Reported measurements

[experimental] Ca0.5Ti2(PO4)3 (powder, NZP type, 298 to 1273 K): volume thermal expansion coefficient = 15.41 10⁻⁶/K
[experimental] NaBr (303 to 348 K): volume thermal expansion coefficient = 129 10⁻⁶/K
[experimental] Mg (298 K): volume thermal expansion coefficient = 76.8 10⁻⁶/K
[experimental] AlI3 (90 to 195 K): volume thermal expansion coefficient = 190 10⁻⁶/K